Measured properties

Experiments find that SnSe2 (298.15 K) has a formation enthalpy of -115 kJ/mol.

Experiment gives NaAlH4 (298 K) a formation enthalpy of -116 kJ/mol.